Values from experiment

Researchers measured As40Se60 (amorphous, film, at 632.8 nm, before light exposure, film under 100 nm thick) and found that its refractive index is 3.056. Researchers measured SiC (at 589 nm, uniaxial polytype, not named, in the basal plane) and found that its refractive index is 2.6488. When Li6Te(MoO4)6(H2O)13 (at 589 nm, along c) is measured, the refractive index is 1.612. Researchers measured InP (at 1550 nm) and found that its refractive index is 3.169. When CaAl2Si2O8 (at 589 nm, anorthite (triclinic, ordered), mineral, under 10% albite, greatest principal value) is measured, the refractive index is 1.588. Researchers measured Bi12GeO20 (I23, at 510 nm) and found that its refractive index is 2.55. Researchers measured CdTe (at 632 nm, 298 K) and found that its refractive index is 2.9. Researchers measured Fe3O4 (magnetite) and found that its refractive index is 2.4. Researchers measured PbTe (at 18520 nm) and found that its refractive index is 5.48. When AgCl (at 1-2 um wavelength) is measured, the refractive index is 2. When ZnSe (at 496 nm, 300 K) is measured, the refractive index is 2.759. When NH2SO3H (Pbca, at 546.1 nm, middle principal value) is measured, the refractive index is 1.563.